Reported measurements

- Fe0.985Ni0.015 (61Ni, relative to 15% Cr/Ni alloy, for Ni, 80 K): isomer shift (experimental) 0.1 mm/s
- SnCl4 (relative to SnO2, for Sn, 80 K): isomer shift (experimental) 0.85 mm/s
- Al65Cu20Fe15 (Pm-3m, film, CsCl structure, relative to alpha-Fe at room temperature, effective value, for Fe, 298 K): isomer shift (experimental) 0.23 mm/s
- BaFe12O19 (hexaferrite, 2a site, relative to alpha-Fe, for Fe, 80 K): isomer shift (experimental) 0.28 mm/s
- EuSe (Fm-3m, rock-salt, against Eu3+ in samarium oxide, Eu-151 21.6 keV, for Eu): isomer shift (experimental) -13 mm/s
- Cs2SnCl6 (relative to SnO2, for Sn): isomer shift (experimental) 0.45 mm/s
- EuAg5 (relative to EuF3/SmF3, 151Eu 21.6 keV, for Eu): isomer shift (experimental) -10 mm/s
- CaLaBaCu2.79Fe0.21O7 (P4/mmm, relative to metallic Fe at RT; doublet B, Fe at Cu(1) site, fivefold pyramidal oxygen coordination, for Fe, 298 K): isomer shift (experimental) 0.14 mm/s
- FeS2 (pyrite, relative to metallic iron at 300 K, for Fe, 300 K): isomer shift (experimental) 0.31 mm/s
- YbCl3(H2O)6 (171Yb 75.88 keV, against 171Lu in TmAl2 source at 4.2 K, for Yb, 4.2 K): isomer shift (experimental) 0.05 mm/s
- FeC0.082 (Fm-3m, austenite, vs alpha-Fe at room temperature; Fe with no nearest C (random-model fit), for Fe): isomer shift (experimental) -0.05 mm/s
- EuPd3 (against Eu2O3, for Eu, 4.2 K): isomer shift (experimental) 3.6 mm/s